| compound | linear thermal expansion coefficient [10⁻⁶/K], experimental |
|---|---|
| ZnAl2O4 (298 K) | 7.2 |
| ZrC (ceramic, mean up to the stated temperature) | 6.1 |
| Fe3O4 (magnetite, 298 K) | 8.4 |
| Ag (commercial high purity, 298 K) | 19.68 |